{"formula": "Ca2FeReO6 (monoclinic double perovskite)", "source": "measured", "unit cell": "a = 5.39 Å, b = 5.52 Å, c = 7.65 Å"}
{"formula": "H2O (cubic ice, condensed from vapour at low temperature, 83 K)", "source": "measured", "unit cell": "a = 6.37 Å"}
{"formula": "BaPb (oS8)", "source": "measured", "unit cell": "a = 5.289 Å, b = 12.61 Å, c = 4.822 Å"}
{"formula": "LiLu9(SiO4)6O2 (P63/m, powder, apatite)", "source": "measured", "unit cell": "a = 9.265 Å, c = 6.615 Å"}
{"formula": "TiAl (P4/mmm, L1_0)", "source": "measured", "unit cell": "a = 3.98 Å, c = 4.05 Å"}
{"formula": "SrNi(CN)4(H2O)5 (monoclinic)", "source": "measured", "unit cell": "a = 10.35 Å, b = 15.21 Å, c = 7.29 Å"}
{"formula": "La0.7Ca0.3MnO3 (film, pseudocubic, out-of-plane (00l), as-deposited on (100) LaAlO3, along c)", "source": "measured", "unit cell": "c = 3.863 Å"}
{"formula": "BaO (face-centred cubic)", "source": "measured", "unit cell": "a = 5.523 Å"}
{"formula": "Mg0.9881Ni0.0119O (Fm-3m, powder, rock salt (MgO type), high-surface-area powder, outgassed at 800 C, 293 K)", "source": "measured", "unit cell": "a = 4.211 Å"}
{"formula": "Fe0.5Cu0.5Cr2S4 (F-43m, powder, cation-ordered spinel, 298 K)", "source": "measured", "unit cell": "a = 9.907 Å"}
{"formula": "GaLaNi (EuGeNi type)", "source": "measured", "unit cell": "a = 6.679 Å, b = 6.097 Å, c = 6.341 Å"}
{"formula": "GdAl2", "source": "measured", "unit cell": "a = 7.9 Å"}